Measured properties

[lab-measured] Mn0.5V0.5Te (P63/mmc, NiAs type): Néel temperature = 205 K
[lab-measured] NiO (NaCl type, rhombohedrally distorted): Néel temperature = 525 K
[lab-measured] Sr2CrSbO6: Néel temperature = 9 K
[lab-measured] Cu2.85Ni0.15Mo2O9 (nominal 5.0% Ni, zero field, rounded specific heat peak): Néel temperature = 8.8 K
[lab-measured] Pr2Br5: Néel temperature = 50 K
[lab-measured] Ce (hexagonal close-packed): Néel temperature = 12.4 K
[lab-measured] Cr0.9983Ti0.0017: Néel temperature = 276 K
[lab-measured] Mn(NH4)2(SO4)2(H2O)6: Néel temperature = 0.17 K
[lab-measured] Dy (hexagonal, helical to paramagnetic): Néel temperature = 179 K
[lab-measured] CuCl2(H2O)2 (zero field): Néel temperature = 4.357 K
[lab-measured] HgCr2O4 (spinel): Néel temperature = 6 K
[lab-measured] Mn0.94Fe0.06Si (P213, B20, helimagnetic ordering temperature): Néel temperature = 16.5 K
[lab-measured] Cr: Néel temperature = 311.7 K
[lab-measured] Cr2Se3 (α): Néel temperature = 43.3 K
[lab-measured] LiFeO2 (γ, tetragonal): Néel temperature = 315 K
[lab-measured] MgMn2O4 (spinel): Néel temperature = 49 K
[lab-measured] RbNiCl3: Néel temperature = 11.15 K
[lab-measured] Gd2Sn2O7 (Fd-3m, pyrochlore, approximate): Néel temperature = 1 K
[lab-measured] SrMn3P4O14 (P21/c, powder, onset of long-range spiral order; second magnetic transition at lower temperature): Néel temperature = 2.2 K
[lab-measured] DyVO4 (zircon type (orthorhombic below Jahn-Teller transition)): Néel temperature = 3.1 K
[lab-measured] NiF2 (P42/mnm, rutile): Néel temperature = 73 K
[lab-measured] DyNiGe (Pnma, TiNiSi type): Néel temperature = 4.7 K
[lab-measured] YbMn2O5: Néel temperature = 46 K
[lab-measured] SmFeAsO (ordering of Sm spins only, approximate; Fe spins order at higher temperature, for Sm): Néel temperature = 5 K